Values from experiment

La1.8Sr0.2CuO4 (I4/mmm, K2NiF4 type, in-plane Cu-O(1), for Cu-O) | measured | bond length 1.893 Å
BI3 (intramolecular, for B-I) | measured | bond length 2.1 Å
Gd2Cl3 (shortest Gd-Gd distance, shared octahedron edges, for Gd-Gd) | measured | bond length 3.37 Å
Al2Th3 (P4/mbm, powder, tetragonal, for Th-Th) | measured | bond length 3.67 Å
ZnSb2O4 (for Sb-O) | measured | bond length 1.97 Å
MnP4 (P-1, 6L triclinic, metal-metal distance, one of two distinct (2x), for Mn-Mn) | measured | bond length 2.923 Å
H(H2O)2Tc8Br13 (P21/c, shortest Tc-Tc, multiple bond, for Tc-Tc) | measured | bond length 2.155 Å
NaWO3 (Pm-3m, cubic perovskite, for Na-O) | measured | bond length 2.73 Å
KCr(SO4)2(H2O)12 (alum, water H2O(2), first H, for O-H) | measured | bond length 1.03 Å
LiNH2BH3(NH3BH3) (P21/c, for Li-N) | measured | bond length 2.05 Å
YBa2Cu3O6.96 (Pmmm, powder, orthorhombic, Ba-O4 bond, for Ba-O, 120 K) | measured | bond length 2.738 Å
BaO2 (within peroxide ion, for O-O) | measured | bond length 1.49 Å